KNbO3 (at 632.8 nm, mm2, r13, unclamped) was studied experimentally, and its Pockels coefficient equals 33.5 pm/V.